Experimental results

NaH (cF8) by measurement -> unit cell a = 4.89 Å
TlBa2CaCu2O7 (P4/mmm, 1212) by measurement -> unit cell a = 3.87 Å, c = 12.74 Å
Hg3Pb16Sb18S46 (marrucciite, monoclinic) by measurement -> unit cell c = 24.056 Å
Rb2In2Sb3 (monoclinic) by measurement -> unit cell a = 15.555 Å, b = 7.569 Å, c = 17.362 Å
CoMgSnO4 (Fd-3m, spinel) by measurement -> unit cell a = 8.59 Å
Mn(H2O)6SiF6 (S6_1) by measurement -> unit cell a = 9.68 Å, c = 9.77 Å
YMgNi4 (F-43m, C15b, phase in as-cast multiphase alloy, some Cu on Ni sites, 298 K) by measurement -> unit cell a = 7.023 Å
CaS (Fm-3m, NaCl type, 298 K) by measurement -> unit cell a = 5.68 Å